Laboratory data

- BaTi(BO3)2 (ceramic, at microwave frequency): static permittivity (measured) 11.5
- HfO2 (approximate value): static permittivity (measured) 23
- Ba0.4Na0.2NbO3 (orthorhombic mm2, constant stress, along a): static permittivity (measured) 232
- CaF2 (fluorite, at 2 MHz, 293 K): static permittivity (measured) 6.8
- TiO2 (rutile, approximate, microwave): static permittivity (measured) 100
- KBr (temperature doubtful, printed as about 20 K): static permittivity (measured) 4.7
- Ba4(Nd0.92Bi0.08)9.3333Ti18O54 (ceramic, at 4 GHz): static permittivity (measured) 92.3
- TlNO3 (at 0.5-1 MHz): static permittivity (measured) 16.5
- SrTiO3 (223 K): static permittivity (measured) 438
- BaTi4O9 (ceramic, at 1 MHz, capacitor ceramic with this main component, 293 K): static permittivity (measured) 40
- MgAl2O4 (ceramic, microwave frequency): static permittivity (measured) 8.5
- Al2O3 (ceramic, 99.5% pure, at 1 MHz): static permittivity (measured) 9.9
- CdSe (clamped, in the basal plane, 298 K): static permittivity (measured) 9.53
- PbTiO3 (film, sputtered): static permittivity (measured) 150
- GaAs (at 100 GHz): static permittivity (measured) 12.91
- Bi6Zn2Ta4O21 (β, monoclinic zirconolite, at 5.6 GHz, approximate): static permittivity (measured) 61.5
- Bi3.5La0.5Ti3O12 (at 1 MHz, polymeric precursor method): static permittivity (measured) 112
- PbTe (Fm-3m, cubic, 77 K): static permittivity (measured) 1000
- ZnO (P63mc, zincite, unclamped, along c): static permittivity (measured) 11.26
- Ba2Ti9O20 (ceramic, at microwave frequency): static permittivity (measured) 37
- ZnS (cubic, constant stress, 298 K): static permittivity (measured) 8.27
- KH2PO4 (KDP, low frequency, in the basal plane): static permittivity (measured) 45
- Pr2O3 (film, single-crystal thin film): static permittivity (measured) 31
- CaTiO3 (ceramic, sintered with 1-2 wt% ZrO2): static permittivity (measured) 150